Values from experiment

Q: What ordered moment has been measured for NdTe (Fm-3m, cubic, for Nd, 4.2 K)?
A: 1.1 μB.

Task: give the experimental result for UN (for U, 12 K).
Answer: ordered moment 0.75 μB

Q: What ordered moment has been measured for Fe1.05Te (average per Fe, for Fe)?
A: 2.5 μB.

Task: give the experimental result for Ho0.9Y0.1Ni2B2C (for Ho, 1.6 K).
Answer: ordered moment 7.4 μB

Q: What ordered moment has been measured for DyBa2Cu3O6.95 (saturation value, for Dy, along c)?
A: 6.8 μB.

Q: What ordered moment has been measured for MnPt3 (atomically ordered, for Pt, 77 K)?
A: 0.17 μB.

Task: give the experimental result for RbVI3 (P63/mmc, extrapolated to 0 K, for V).
Answer: ordered moment 1.4 μB

Q: What ordered moment has been measured for UPd2Al3 (for U)?
A: 0.85 μB.

Task: give the experimental result for NaFe4Sb12 (powder, filled skutterudite, for Fe, 2 K).
Answer: ordered moment 0.6 μB

Q: What ordered moment has been measured for Mn4N (sites neighbouring N, approximate, for Mn)?
A: 1 μB.

Q: What ordered moment has been measured for Fe0.501Ni0.499 (fcc, for Fe)?
A: 2.6 μB.

Q: What ordered moment has been measured for Ho (c-axis component (net moment) of low-temperature conical structure, for Ho, along c)?
A: 1.7 μB.

Q: What ordered moment has been measured for Fe3Al (Fm-3m, DO3, Fe_II site (8 Fe neighbours), spin moment, for Fe, 298 K)?
A: 2.2 μB.

Task: give the experimental result for La0.875Ba0.125Mn0.875Ti0.125O3 (Pnma, orthorhombic perovskite, ferromagnetic component only, for Mn, 4.2 K).
Answer: ordered moment 2.9 μB

Q: What ordered moment has been measured for NiCr2S4 (monoclinic, for Cr)?
A: 2 μB.

Task: give the experimental result for Ho (approximate, conical spin arrangement about c axis, for Ho).
Answer: ordered moment 9.7 μB